{"formula": "B2O3 (amorphous)", "source": "experimental", "formation enthalpy [kJ/mol]": -1250}
{"formula": "CoS (NiAs type, 298 K)", "source": "experimental", "formation enthalpy [kJ/mol]": -92}
{"formula": "Cr2(SO4)3 (298 K)", "source": "experimental", "formation enthalpy [kJ/mol]": -2930}
{"formula": "UBr2Cl (298.15 K)", "source": "experimental", "formation enthalpy [kJ/mol]": -751}
{"formula": "KCNO (298 K)", "source": "experimental", "formation enthalpy [kJ/mol]": -419}
{"formula": "H3PO3 (orthorhombic)", "source": "experimental", "formation enthalpy [kJ/mol]": -952}
{"formula": "Mg3Sb2", "source": "experimental", "formation enthalpy [kJ/mol]": -300}
{"formula": "Mn(NH4)2(SO4)2(H2O)6 (monoclinic, 298 K)", "source": "experimental", "formation enthalpy [kJ/mol]": -4040}
{"formula": "Pt(NH3)4SO4 (298 K)", "source": "experimental", "formation enthalpy [kJ/mol]": -1270}
{"formula": "Cu2O (298 K)", "source": "experimental", "formation enthalpy [kJ/mol]": -167}
{"formula": "NH4CNO", "source": "experimental", "formation enthalpy [kJ/mol]": -312}
{"formula": "Dy2O3", "source": "experimental", "formation enthalpy [kJ/mol]": -1860}
{"formula": "BaC2 (298 K)", "source": "experimental", "formation enthalpy [kJ/mol]": -82}
{"formula": "CsF (cubic)", "source": "experimental", "formation enthalpy [kJ/mol]": -556}
{"formula": "CuO (298 K)", "source": "experimental", "formation enthalpy [kJ/mol]": -156}
{"formula": "RbBO2 (298 K)", "source": "experimental", "formation enthalpy [kJ/mol]": -975}